compound & method & bond length [Å] \\
\hline
Na0.4V1.6Mo0.4O5 (shortest V-O, V(1)-O(4), for V-O) & experiment & 1.57 \\
HoBa2Cu3O7 (Pmmm, orthorhombic, Cu(1)-O(1) bond, for Cu-O) & experiment & 1.851 \\